Measured properties

composition & method & unit cell \\
\hline
TaS2 (hR6, hexagonal cell) & experiment & a = 3.335 Å, c = 35.85 Å \\
CsFe(SO4)2(H2O)12 (Pa-3, β-alum) & experiment & a = 12.449 Å \\
Ru (graphical extrapolation from 303 K, 293 K) & experiment & a = 2.704 Å, c = 4.279 Å \\
SrTiO3 (film, strained 10 nm epitaxial film on Sr/Si(100)) & experiment & a = 3.898 Å, c = 3.901 Å \\
Li2CdSnSe4 (orthorhombic) & experiment & a = 14.451 Å, b = 8.399 Å, c = 6.803 Å \\
Ca(Ca0.5Os0.5)O3 (orthorhombic) & experiment & a = 5.73 Å, b = 7.87 Å, c = 5.8 Å \\
NH4SH (B25) & experiment & a = 6.023 Å, c = 4.017 Å \\
ZnSe (300 K) & experiment & a = 5.668 Å \\
YIr3B2 (ErIr3B2 type) & experiment & a = 5.428 Å, b = 9.406 Å, c = 3.107 Å \\
Te (hexagonal axes) & experiment & a = 4.457 Å, c = 5.927 Å \\
FePt (ordered FePt, small tetragonal cell) & experiment & a = 2.719 Å, c = 3.722 Å \\
SiO2 (P63/mmc, α-tridymite) & experiment & a = 30.08 Å, c = 49.08 Å \\
Zr(HPO4)2(H2O) (α-ZrP) & experiment & a = 9.076 Å, b = 5.298 Å, c = 16.22 Å \\
La (α, hP4, 298 K) & experiment & a = 3.774 Å, c = 12.171 Å \\
AgTbSe2 (tetragonal, AgYbS2 type) & experiment & a = 7.98 Å, c = 12.35 Å \\
Li2Sr((Li0.68Fe0.32)N)2 (I41/amd, 293 K) & experiment & a = 3.801 Å, c = 27.586 Å \\